As measured, Mg3(PO4)2 (farringtonite, 298.15 K) is found to have a standard entropy of 188.3 J/(mol K).

As measured, Mn2O3 (Ia-3, bixbyite, 298 K) is found to have a standard entropy of 110.5 J/(mol K).

As measured, SnS (Pnma, B29, 298.15 K) is found to have a standard entropy of 77 J/(mol K).

AlOOH (boehmite, 298 K) was studied experimentally, and its standard entropy equals 37.2 J/(mol K).

As measured, KCr(SO4)2 (trigonal) is found to have a standard entropy of 240 J/(mol K).

As measured, Tl2Se (298 K) is found to have a standard entropy of 172 J/(mol K).

Na4SiO4 (monoclinic, 298 K) was studied experimentally, and its standard entropy equals 195.8 J/(mol K).

As measured, NH4Br (cubic, 298 K) is found to have a standard entropy of 111.3 J/(mol K).

IrF6 (298 K) was studied experimentally, and its standard entropy equals 247.7 J/(mol K).

(NH4)2SiF6 (trigonal) was studied experimentally, and its standard entropy equals 280 J/(mol K).

As measured, VOSO4 (298 K) is found to have a standard entropy of 109 J/(mol K).

As measured, In2Se3 (hexagonal, 298 K) is found to have a standard entropy of 201.3 J/(mol K).

As measured, Fe (298 K) is found to have a standard entropy of 27.09 J/(mol K).

As measured, NaNbO3 (298 K) is found to have a standard entropy of 117 J/(mol K).

As measured, SrO2 (I4/mmm, 298 K) is found to have a standard entropy of 59 J/(mol K).

As measured, Sn (grey, diamond, 298 K) is found to have a standard entropy of 44.8 J/(mol K).

BiCl3 (298 K) was studied experimentally, and its standard entropy equals 174.5 J/(mol K).

CrN (298 K) was studied experimentally, and its standard entropy equals 37.4 J/(mol K).

As measured, KIO3 (298 K) is found to have a standard entropy of 151.4 J/(mol K).

CdCl2 (hexagonal, 298 K) was studied experimentally, and its standard entropy equals 115.3 J/(mol K).

As measured, CaMgSiO4 (monticellite, 298 K) is found to have a standard entropy of 109.5 J/(mol K).

CaAl2SiO6 (C2/c, Ca-Tschermak clinopyroxene, 298 K) was studied experimentally, and its standard entropy equals 138 J/(mol K).

KNO3 (298.15 K) was studied experimentally, and its standard entropy equals 133.05 J/(mol K).

As measured, AgF(H2O)4 is found to have a standard entropy of 267.9 J/(mol K).